Measured properties

[experimental] Co (300 K): saturation magnetisation = 1.72 T